Experimental results

Task: give the experimental result for Na4GeSe4(H2O)14 (monoclinic, directly measured).
Answer: density 2.15 g/cm³

Q: What density has been measured for Mn (approximate average value, 277 K)?
A: 7.4 g/cm³.

Q: What density has been measured for Al2(PO4)(OH)3(H2O) (senegalite, orthorhombic)?
A: 2.551 g/cm³.

Task: give the experimental result for La0.85Tb0.15NbO4 (powder, monoclinic, X-ray density).
Answer: density 5.995 g/cm³

Q: What density has been measured for Ca10.5(SiO4)2(PO4)3(SO4)F2 (hexagonal)?
A: 3.2 g/cm³.

Q: What density has been measured for K2Fe(SO4)2(H2O)4 (C2/m, mereiterite, specific gravity)?
A: 2.36 g/cm³.

Task: give the experimental result for Be2C (Fm-3m, CaF2 type).
Answer: density 2.437 g/cm³

Q: What density has been measured for (NH4)2SnCl6 (cubic, 298 K)?
A: 2.4 g/cm³.

Task: give the experimental result for Cr (bcc).
Answer: density 7.1 g/cm³

Q: What density has been measured for TiSi2 (Fddd, C54)?
A: 4.07 g/cm³.

Q: What density has been measured for CuFe6(PO4)4(OH)8(H2O)4 (chalcosiderite)?
A: 3.22 g/cm³.

Q: What density has been measured for Y3Al5O12 (garnet, given as specific gravity)?
A: 4.6 g/cm³.